formula	unit cell (lab-measured)
CrNbN (Z-phase (tetragonal))	a = 3.037 Å, c = 7.391 Å
Fe2O3 (P4332, maghemite)	a = 8.351 Å
ErNi0.43Ga1.57 (P63/mmc, CaIn2 type)	a = 4.336 Å, c = 6.978 Å
TiP2O7 (K6_1 type, cubic)	a = 7.82 Å
Ge1.3Sn0.7Sb2Te5 (trigonal)	a = 4.258 Å, c = 17.366 Å
Ba0.995La0.00333TiO3 (P4mm, powder, tetragonal perovskite)	a = 4 Å, c = 4.021 Å
PrInAu (P-62m, powder, Fe2P type)	c = 4.22 Å
Dy2Co2Ga (Mo2NiB2 type)	a = 5.363 Å, b = 8.389 Å, c = 4.069 Å